Reported measurements

When Gd3Ga5O12 (Ia-3d, ceramic, garnet, Cr, Ce-doped) is measured, the density is 7.09 g/cm³.
Researchers measured Nd and found that its density is 7 g/cm³.
Researchers measured Ca2ZnSi2O7 (P-421m, hardystonite) and found that its density is 3.443 g/cm³.
Researchers measured ZnHg3Se3Br2 (hexagonal, calculated from X-ray cell) and found that its density is 6.852 g/cm³.